Measured properties

When La0.6Sr0.4FeO3 is measured, the magnetic order is antiferromagnetic.
Researchers measured Cu2AlMn (Heusler alloy, approximate composition) and found that its magnetic order is ferromagnetic.
When Mn3P is measured, the magnetic order is antiferromagnetic.
Researchers measured Ce1.5Nd1.5Al (polycrystal) and found that its magnetic order is ferromagnetic.
When Fe2SiO4 (Pnma, olivine) is measured, the magnetic order is antiferromagnetic.
When Bi0.7La0.1Sr0.2Fe0.7Zn0.05Ti0.25O3 (powder, perovskite, canted, weak ferromagnetism, doped with 0.2 wt% MnO2, 298 K) is measured, the magnetic order is antiferromagnetic.
When Sr3V2O5H2 is measured, the magnetic order is antiferromagnetic.
When Mn3Rh (cubic, noncollinear) is measured, the magnetic order is antiferromagnetic.
Researchers measured SrMnO3 (perovskite) and found that its magnetic order is antiferromagnetic.
When UPt2Si2 (P4/nmm, CaBe2Ge2 type) is measured, the magnetic order is antiferromagnetic.
When Eu0.65Y2.35Ga1.2Fe3.8O12 (Ia-3d, film, garnet) is measured, the magnetic order is ferrimagnetic.
Researchers measured UNiAlH2 (hydride, approximate H content) and found that its magnetic order is antiferromagnetic.
Researchers measured CsMn0.65Ni0.35F3 and found that its magnetic order is ferrimagnetic.
Researchers measured Fe (crystalline) and found that its magnetic order is ferromagnetic.
Researchers measured NiUS3 and found that its magnetic order is antiferromagnetic.
When Ho (hcp) is measured, the magnetic order is ferromagnetic.